Experimental results

formula, source, unit cell
"W2C (P-3m1, α, C6 type, at 33.3 at.% C)", experimental, "a = 3.001 Å, c = 4.728 Å"
"Ca(UO2)3(CO3)2O2(H2O)6 (fontanite, monoclinic P21/n cell)", experimental, "a = 6.968 Å, b = 17.276 Å, c = 15.377 Å"
SnS (GeS type), experimental, "a = 11.18 Å, b = 3.982 Å, c = 4.329 Å"
"BaF2 (Fm-3m, fluorite)", experimental, a = 6.199 Å
"ZrZn2 (Fd-3m, MgCu2 (C15) type, at 35 at.% Zr)", experimental, a = 7.396 Å
Ni(NO3)2(H2O)6 (triclinic), experimental, "a = 7.699 Å, b = 11.677 Å, c = 5.799 Å"
ZnGa2Se4 (tetragonal), experimental, c = 10.97 Å
GeLi5N3 (E9_d), experimental, a = 9.614 Å
"Fe0.885S (pyrrhotite, defect niccolite, hexagonal)", experimental, "a = 3.44 Å, c = 5.709 Å"
Ba(ClO4)2(H2O)3 (similar to LiClO4.3H2O type), experimental, "a = 7.28 Å, c = 9.64 Å"
Rb2CdSi4S10 (orthorhombic), experimental, "a = 18.638 Å, b = 9.131 Å, c = 10.614 Å"
NiSi (Bd), experimental, "a = 5.62 Å, b = 5.18 Å, c = 3.34 Å"
"Yb2Ni21B6 (Fm-3m, 298 K)", experimental, a = 10.636 Å
"Mg10Si3O14(OH)4 (superhydrous phase B, 773 K)", experimental, "a = 5.137 Å, b = 14.085 Å, c = 8.77 Å"
BaCO3 (witherite), experimental, "a = 5.31 Å, b = 8.83 Å"
"Sm2Fe23B3 (I-43d, 298 K)", experimental, a = 14.13 Å